Measured properties

composition, source, heat capacity [J/(mol K)]
Zn (average value), measured, 26
"PbMoO4 (I41/a, wulfenite, 282 to 322 K)", measured, 127
"Ca(OH)2 (constant value given for whole range, 276 to 373 K)", measured, 90
CaAl4O7 (298 K), measured, 200
SbCl3 (298 K), measured, 105
VO (298 K), measured, 45
"Pb (Fm-3m, fcc, 298 K)", measured, 27
Zr (hexagonal), measured, 25
"P (white, 298 K)", measured, 23
FeSi (298 K), measured, 45
"USb (read from small graph, uncharacterised sample, 298.15 K)", measured, 75
"CaMgSi2O6 (diopside, 298 K)", measured, 178
"V (mean over range, 273 to 373 K)", measured, 25
La2O3 (298.15 K), measured, 108
"MgSiO3 (ilmenite, 298 K)", measured, 75
Na2CO3 (298 K), measured, 110
SiB4, measured, 75
Cu (294.25 K), measured, 25
"CaAl2Si2O8 (anorthite, 298 K)", measured, 211
CaO (273 K), measured, 41
"PbSO4 (Pnma, anglesite, 298 K)", measured, 103
"Au (powder, relative to water = 1, a few degrees above 0 C)", measured, 25
FeSO4(H2O)7 (298 K), measured, 394
SnBr4 (298.15 K), measured, 136